Values from experiment

composition & method & elastic constant C44 [GPa] \\
\hline
Ti0.751Nb0.219Zr0.02Ta0.007O0.003 (Im-3m, β (bcc)) & experiment & 34.4 \\
ZnO (hexagonal, 293 K) & experiment & 42.5 \\